NaCa2Mg5(AlSi7O22)F2 (fluor-edenite (tremolite type)) | experimental | monoclinic angle β 104.83 °
Y2Rh3Ge5 (Lu2Co3Si5 type) | experimental | monoclinic angle β 91.9 °
Pb2P2S6 (monoclinic) | experimental | monoclinic angle β 124.5 °
KGdGeS4 (monoclinic) | experimental | monoclinic angle β 108 °
Te(OH)6(Rb3P3O9)(H2O) | experimental | monoclinic angle β 113.33 °
MgYSi2O5N (diopside type pyroxene) | experimental | monoclinic angle β 105.63 °
Se4.7S3.3 (α-selenium type) | experimental | monoclinic angle β 90.8 °
Er9La10S27 | experimental | monoclinic angle β 122 °
Pb2(BO2)(OH)SO4 (monoclinic) | experimental | monoclinic angle β 98.643 °
Ca5(Si3O8(OH))2 (clinotobermorite 9 Å, MDO1 polytype) | experimental | monoclinic angle β 92.8 °
V0.98Re0.02O2 (powder, M1 (monoclinic, MoO2 type), 295 K) | experimental | monoclinic angle β 122.51 °
Mg3Cl2(OH)4(H2O)4 | experimental | monoclinic angle β 101.55 °